Experimental results

As measured, ZnS (optical region) is found to have a refractive index of 2.36.
SiC (P63mc, at 671 nm, 6H, along c) was studied experimentally, and its refractive index equals 2.6669.
As measured, CdTe (film, at 5000 nm) is found to have a refractive index of 2.63.
As measured, NH4UO2(NO3)3 (at 589 nm, least principal value) is found to have a refractive index of 1.472.
CaZrSi3O9(H2O)2 (P63/mmc, at 589 nm, calcium catapleiite, in the basal plane) was studied experimentally, and its refractive index equals 1.603.
As measured, NaI (at 1000 nm) is found to have a refractive index of 1.74.
As measured, Al2O3 (sapphire, in transparency range) is found to have a refractive index of 1.77.
As measured, Pt(NH3)2ClNO2 (at 589 nm, trans isomer, middle principal value) is found to have a refractive index of 1.786.
As measured, MgAl2O4 (Fd-3m, at 589 nm, spinel, natural red gem, Cr-coloured) is found to have a refractive index of 1.72.
Se (at 10600 nm, in the basal plane, 293 K) was studied experimentally, and its refractive index equals 2.64.
As measured, SnO2 (at 589 nm, cassiterite, greatest principal value) is found to have a refractive index of 2.093.
NaH2PO4(H2O)1 (at 535 nm, greatest principal value) was studied experimentally, and its refractive index equals 1.4902.
As measured, Lu3Al5O12 (Ia-3d, at 589.3 nm, garnet) is found to have a refractive index of 1.8184.
Bi12SiO20 (at 633 nm) was studied experimentally, and its refractive index equals 2.54.
CaF2 (at 200 nm) was studied experimentally, and its refractive index equals 1.4951.
As measured, Cs4Ca(VO3)6(H2O)2 (at 589 nm, orthorhombic, least principal value) is found to have a refractive index of 1.72.
As measured, Mg5(BO3)O(OH)5(H2O)2 (C2/m, at 589 nm, wightmanite, middle principal value) is found to have a refractive index of 1.601.
Ca6Al2(CO3)3(OH)12(H2O)26 (at 589 nm, ettringite type (AFt), in the basal plane) was studied experimentally, and its refractive index equals 1.48.
CaSiO3 (P21/c, at 589 nm, wollastonite-2M (parawollastonite), natural near-ideal sample, least principal value) was studied experimentally, and its refractive index equals 1.618.
As measured, Na5P3O10 (at 589 nm, β, middle principal value) is found to have a refractive index of 1.477.
CsCr(SO4)2(H2O)12 (at 431 nm, alum, relative to air, 279 to 285 K) was studied experimentally, and its refractive index equals 1.4928.
SiC (at 589 nm, moissanite, least principal value) was studied experimentally, and its refractive index equals 2.65.
As measured, Ca2SiO4 (Pnma, at 589 nm, γ, least principal value) is found to have a refractive index of 1.64.
CaCO3 (R-3c, at 760.8 nm, calcite (iceland spar), along c, 293 K) was studied experimentally, and its refractive index equals 1.4827.
CaWO4 (I41/a, at 589 nm, scheelite, greatest principal value) was studied experimentally, and its refractive index equals 1.934.
NiSi (film, at 590.4 nm, polycrystalline film) was studied experimentally, and its refractive index equals 2.431.
As measured, Fe2SiO4 (at 589 nm, olivine, middle principal value) is found to have a refractive index of 1.877.
As measured, GaP (at 1000 nm) is found to have a refractive index of 3.1.
Be4Si2O7(OH)2 (at 589 nm, bertrandite, middle principal value) was studied experimentally, and its refractive index equals 1.602.
SiO2 (at 589 nm, cristobalite, mean index) was studied experimentally, and its refractive index equals 1.49.
CaMn4(SiO3)5 (at 589 nm, greatest principal value) was studied experimentally, and its refractive index equals 1.739.
As measured, Ca2B6O11(H2O)13 (at 589 nm, inyoite, synthetic, least principal value) is found to have a refractive index of 1.491.